| composition | hole mass [m_e], measured |
|---|---|
| ZnO (P63mc, wurtzite, 298 K) | 0.6 |
| GaSb (heavy hole, along [100]) | 0.28 |